NbC0.97 (Fm-3m, B1, disordered; derived from Tc, McMillan) was studied experimentally, and its electron–phonon coupling constant equals 0.67.

As measured, La0.78Ga0.22 (amorphous, mu* = 0.13, McMillan) is found to have an electron–phonon coupling constant of 0.85.

As measured, Os (McMillan) is found to have an electron–phonon coupling constant of 0.39.

Mo (amorphous, tunnelling) was studied experimentally, and its electron–phonon coupling constant equals 0.9.